When CuGe3Se4 (298 K) is measured, the standard entropy is 314.5 J/(mol K). When NbF5 (298 K) is measured, the standard entropy is 160.3 J/(mol K). When FeCO3 (siderite, 298 K) is measured, the standard entropy is 95 J/(mol K). Researchers measured SiP (298 K) and found that its standard entropy is 32.7 J/(mol K). Researchers measured Fe3Al2Si3O12 (almandine, 298 K) and found that its standard entropy is 342.6 J/(mol K). When Li2SeO4(H2O) (derived from formation enthalpy and Gibbs energy, uncertainty 19.4, 298.15 K) is measured, the standard entropy is 181.8 J/(mol K). Researchers measured V (bcc, 298.15 K) and found that its standard entropy is 29.64 J/(mol K). When TiBr4 (298 K) is measured, the standard entropy is 244 J/(mol K). Researchers measured (ZrO2)0.9224(Y2O3)0.0776 (ceramic, cubic, assuming zero entropy at 0 K, 298.15 K) and found that its standard entropy is 56.47 J/(mol K). Researchers measured Na2SiO3 (rhombic, 298 K) and found that its standard entropy is 114 J/(mol K). Researchers measured Al2Si4O10(OH)2 (pyrophyllite, 298.15 K) and found that its standard entropy is 239.4 J/(mol K). Researchers measured MnTe2 (cubic, 298 K) and found that its standard entropy is 145 J/(mol K). When NH4H2PO4 (298 K) is measured, the standard entropy is 152 J/(mol K). When Mg3Al(CO3)0.5(OH)8(H2O)2.5 (hydrotalcite, 298 K) is measured, the standard entropy is 411 J/(mol K). When BaV2O6 (298 K) is measured, the standard entropy is 193.7 J/(mol K). When KAlSi3O8 (high sanidine, 298.15 K) is measured, the standard entropy is 232.9 J/(mol K). Researchers measured LaI3 (orthorhombic) and found that its standard entropy is 213 J/(mol K). Researchers measured Li2Se (298 K) and found that its standard entropy is 66.5 J/(mol K). When TiO2 (298 K) is measured, the standard entropy is 50.283 J/(mol K). When ThC (cubic, 298 K) is measured, the standard entropy is 58 J/(mol K). Researchers measured Re2O7 (orthorhombic, 298 K) and found that its standard entropy is 207 J/(mol K). Researchers measured FeCl2 (lawrencite, 298.15 K) and found that its standard entropy is 118 J/(mol K). Researchers measured NaBO2 (298 K) and found that its standard entropy is 73.54 J/(mol K). Researchers measured VO2 (α, 298 K) and found that its standard entropy is 51.78 J/(mol K). When As2O3 (P21/c, claudetite, 298 K) is measured, the standard entropy is 117 J/(mol K). When CaTiSiO5 (298.15 K) is measured, the standard entropy is 129.2 J/(mol K). When Na2SO3(H2O)7 is measured, the standard entropy is 444 J/(mol K). When Ag2WO4 (298 K) is measured, the standard entropy is 209 J/(mol K). Researchers measured Sn (I41/amd, β-Sn (white), 298 K) and found that its standard entropy is 51.18 J/(mol K). Researchers measured NiTi2 (298 K) and found that its standard entropy is 83.68 J/(mol K). When K (298 K) is measured, the standard entropy is 63.59 J/(mol K). When Fe3Al2Si3O12 (Ia-3d, almandine, 298 K) is measured, the standard entropy is 342.6 J/(mol K).